{"formula": "Ce3Cl(SiS4)2 (monoclinic)", "source": "measured", "unit cell": "c = 10.969 Å"}
{"formula": "Rb2NiF4 (powder, tetragonal)", "source": "measured", "unit cell": "a = 4.087 Å, c = 13.71 Å"}
{"formula": "BeSiN2 (ordered wurtzite superstructure)", "source": "measured", "unit cell": "a = 4.977 Å, b = 5.747 Å, c = 4.674 Å"}
{"formula": "Ca2MnO3.5", "source": "measured", "unit cell": "a = 5.3 Å, b = 10.05 Å, c = 12.24 Å"}
{"formula": "SnP3", "source": "measured", "unit cell": "c = 10.521 Å"}
{"formula": "Ni60Al9B31 (Fm-3m, D8_4 type (cubic))", "source": "measured", "unit cell": "a = 10.55 Å"}
{"formula": "In2O3 (film, doped, 0.1 at.% Eu/In in spray solution)", "source": "measured", "unit cell": "a = 10.129 Å"}
{"formula": "CaSiN2 (powder, orthorhombic)", "source": "measured", "unit cell": "a = 5.13 Å, b = 10.3 Å, c = 14.532 Å"}